Laboratory data

Al2(AsO4)(OH)3(H2O)3 (bulachite) by measurement -> density 2.6 g/cm³
MgDy6Ge2S14 (hexagonal, calculated from lattice parameters) by measurement -> density 5.529 g/cm³